Laboratory data

Cu2O (acceptor, ionisation energy, for Cu vacancy) by measurement -> defect level above the valence band 48.1 kJ/mol